Experimental results

As measured, SiO2 (quartz, left-handed) is found to have a piezoelectric coefficient d11 of 2.3 pC/N. SiO2 (quartz) was studied experimentally, and its piezoelectric coefficient d11 equals -2.2 pC/N. La3Ga5.5Ta0.5O14 (Ca3Ga2Ge4O14 type) was studied experimentally, and its piezoelectric coefficient d11 equals 7.1 pC/N. Ca3TaGa3Si2O14 (ordered langasite type, 298 K) was studied experimentally, and its piezoelectric coefficient d11 equals 4.6 pC/N. As measured, La3Ga5.5Nb0.5O14 is found to have a piezoelectric coefficient d11 of 6.6 pC/N. SiO2 (quartz, X-cut, thickness extensional) was studied experimentally, and its piezoelectric coefficient d11 equals 2.3 pC/N. As measured, SiO2 (α-quartz, approximate value) is found to have a piezoelectric coefficient d11 of 2.3 pC/N. SiO2 (quartz, x-cut, thickness direction, 298 K) was studied experimentally, and its piezoelectric coefficient d11 equals 2.3 pC/N.